Laboratory data

According to lab measurements, Ag0.874In0.126 (for Ag, 846 to 1068 K) has a diffusion prefactor D0 of 0.116 cm²/s.
According to lab measurements, SiC (for B) has a diffusion prefactor D0 of 160 cm²/s.